Laboratory data

As measured, SiO2 (quartz, in the basal plane) is found to have a Young's modulus of 80 GPa.
As measured, Si ((100) face, face is wafer orientation) is found to have a Young's modulus of 130 GPa.